compound & method & Young's modulus [GPa] \\
\hline
C (diamond, 298 K) & experiment & 1200 \\
C (Fd-3m, film, diamond, nanocrystalline film, 3-20 nm grains) & experiment & 864 \\
Au (Fm-3m, fcc, guideline value, depends on purity and microstructure) & experiment & 74.5 \\
Ti (P63/mmc, polycrystal, α, hcp, untextured, 298 K) & experiment & 115 \\